{"formula": "CuS (at 546 nm, covellite, approximate, in air, minimum over crystal orientations)", "source": "measured", "reflectance [%]": 7}